Q: What optical gap has been measured for SrTiO3 (perovskite)?
A: 3.3 eV.

Q: What optical gap has been measured for ZnO (film, electrodeposited, annealed in air at 500 C, 298 K)?
A: 3.3 eV.

Q: What optical gap has been measured for Pb7S2Br10 (Th7S13 type, approximate value, reflection spectra)?
A: 2.0 eV.

Task: give the experimental result for Mg0.16Zn0.84O (P63mc, film, wurtzite, direct, on quartz substrate, transmission, 298 K).
Answer: optical gap 3.6 eV